Values from experiment

HoAl (noncollinear) | measured | magnetic order ferromagnetic
TbCd (Pm-3m, CsCl type, sample with excess rare earth) | measured | magnetic order ferromagnetic